composition	refractive index (measured)
NaAlSi2O6(H2O) (at 589 nm, analcime, natural mineral)	1.49
NaAlSiO4 (at 589 nm, carnegieite, single value for birefringent crystal)	1.51